Experimental results

CaO (for Ca) by measurement -> activation energy of diffusion 2.79 eV
Si (intrinsic diffusion coefficient, for B) by measurement -> activation energy of diffusion 3.59 eV
Si (interstitial oxygen, for O) by measurement -> activation energy of diffusion 2.54 eV
HgTe (fast component, for Sn, 473 to 573 K) by measurement -> activation energy of diffusion 0.8 eV
Zr (β, for O, 1323 to 2073 K) by measurement -> activation energy of diffusion 1.7779 eV
Si (listed as O2, for O, 973 to 1513 K) by measurement -> activation energy of diffusion 2.44 eV
Pd (for Pd) by measurement -> activation energy of diffusion 2.75 eV
Si (intrinsic diffusion, for P) by measurement -> activation energy of diffusion 3.51 eV
Pt (for Pt, 1523 to 1998 K) by measurement -> activation energy of diffusion 2.96 eV
Cu (for Cd, 1032 to 1346 K) by measurement -> activation energy of diffusion 2.02 eV
TiSi2 (film, volume diffusion, for As, 873 to 1073 K) by measurement -> activation energy of diffusion 1.8 eV
SiO2 (amorphous, film, phosphosilicate source, for P) by measurement -> activation energy of diffusion 4.03 eV
Si (for In, along [111], 1378 to 1633 K) by measurement -> activation energy of diffusion 3.9 eV
ZrH1.54 (for H, 313 to 393 K) by measurement -> activation energy of diffusion 0.54 eV
SiO2 (amorphous, molecular oxygen diffusion, for O2) by measurement -> activation energy of diffusion 1.1708 eV
GaSb (for Sb, 953 to 973 K) by measurement -> activation energy of diffusion 3.45 eV
Ni (fcc, for Ni) by measurement -> activation energy of diffusion 2.9 eV
PbS (1e+18 carriers per cm³, p-type, for Ni) by measurement -> activation energy of diffusion 0.96 eV
UO2 (Fm-3m, fluorite, nominally stoichiometric, fit to pooled experimental data, for O) by measurement -> activation energy of diffusion 2.61 eV
MoSi2 (vacuum siliconizing of Mo, for Si) by measurement -> activation energy of diffusion 2.4978 eV
Fe (Fm-3m, γ, for Ni) by measurement -> activation energy of diffusion 2.8664 eV
ZnO (ceramic, sintered pellets, in air, for Zn, 928 to 1643 K) by measurement -> activation energy of diffusion 3 eV
V2O5 (film, chemical diffusion coefficient, from re-equilibration kinetics, for O, 423 to 673 K) by measurement -> activation energy of diffusion 0.224 eV
Ti (α, for Xe, 673 to 1073 K) by measurement -> activation energy of diffusion 2.0078 eV
CsCl (Pm-3m, α (CsCl structure), approximate, common value for Ar, Kr and Xe, for Xe) by measurement -> activation energy of diffusion 1.2 eV
PbI2 (for Pb) by measurement -> activation energy of diffusion 1.3009 eV
Ca3Co4O9 (ceramic, chemical diffusion, oxygen non-stoichiometric (O9+delta), for O) by measurement -> activation energy of diffusion 1.2 eV
InP (for Co, 873 to 1223 K) by measurement -> activation energy of diffusion 1.8 eV
Cu (dilute, for Co, 973 to 1348 K) by measurement -> activation energy of diffusion 2.38 eV
Pd33.3Zr66.7 (amorphous, hydrogenated, approximate value, high-temperature regime, for H, 430 to 490 K) by measurement -> activation energy of diffusion 0.7 eV
Si (intrinsic doping, inert N2 ambient, for P, 1113 to 1423 K) by measurement -> activation energy of diffusion 3.51 eV
Fe (α, bcc, for Co) by measurement -> activation energy of diffusion 2.4 eV